Samarium dititanate's bandgap is about 3.5 eV. Ti0.625Mo0.375 has a bandgap of 0 eV. It is a metal. Nb0.1Ti0.9 is a metal (E_g = 0 eV). TiOsP has no bandgap: it is a metal.